Measured properties

Cu2HgI4 (α (high-temperature, disordered sphalerite-like)) | measured | unit cell a = 6.103 Å
MnPd3 (I4/mmm, powder, long-period Cu3Au-type superlattice) | measured | unit cell a = 3.87 Å